Values from experiment

composition & method & Pockels coefficient [pm/V] \\
\hline
LiNbO3 (r22, unclamped, low frequency) & experiment & 6.7 \\